Laboratory data

## Fe2F5(H2O)2 (powder, spontaneous moment, low temperature)
Measured results
saturation moment per atom: 0.0631 μB

## Gd2Y4Fe23H17 (Fm-3m, powder, Th6Mn23 type, about 5% unhydrided material, 4.2 K)
Measured results
saturation moment per atom: 0.902 μB

## MnFe2O4 (spinel)
Measured results
saturation moment per atom: 0.714 μB

## Co64V15Si6Al15 (martensite, spontaneous magnetization, 6 K)
Measured results
saturation moment per atom: 0.278 μB

## Ba3Cu2Fe24O41 (Z-type hexagonal ferrite, 0 K)
Measured results
saturation moment per atom: 0.389 μB

## Na0.5La0.5Fe12O19 (P63/mmc, M-type hexagonal ferrite (magnetoplumbite), 0 K)
Measured results
saturation moment per atom: 0.672 μB

## Dy (P63/mmc, hcp, 4.2 K)
Measured results
saturation moment per atom: 10.4 μB

## Rh1.6Ni0.4MnSn (Fm-3m, L2_1 Heusler)
Measured results
saturation moment per atom: 1.01 μB